composition & method & diffusion prefactor D0 [cm²/s] \\
\hline
Al2O3 (lattice diffusion, for Al) & experiment & 28 \\
Co (polycrystal, β, for Co, 1323 to 1523 K) & experiment & 0.37 \\